Ag3Sb has a forbidden gap of 0 eV. It is a metal. Consider CsSbS6, which has a forbidden gap of 2.25 eV.